The energy gap of Nd is 0 eV, as it is metallic.

The energy gap of Nd4(GeS4)3 is approximately 2.62 eV.

NdGa2 is a metallic conductor, and has no energy gap.

With an energy gap of 3.6 eV, KTiNbO5 is a wide-gap material.

The valence and conduction bands of Pb2NbO2(SeO3)2Cl are separated by about 3.67 eV.

Nb3Se5Cl7 exhibits an energy gap of approximately 1.49 eV.